WC | experimental | Vickers hardness 1800 kgf/mm²
Mo0.9889Os0.0111 (77 K) | experimental | Vickers hardness 349 kgf/mm²
Co0.7Pt0.3 (film, electrodeposited, under 6 um thick) | experimental | Vickers hardness 700 kgf/mm²
Al2O3 (298 K) | experimental | Vickers hardness 2600 kgf/mm²
W (polycrystal, swaged bar reheated to 2700 C) | experimental | Vickers hardness 392 kgf/mm²
Mo0.947Re0.053 (77 K) | experimental | Vickers hardness 332 kgf/mm²
Cu0.986Be0.014 (0.2 wt% Be, before internal oxidation) | experimental | Vickers hardness 40 kgf/mm²
CoFeNiMnV0.25 | experimental | Vickers hardness 213 kgf/mm²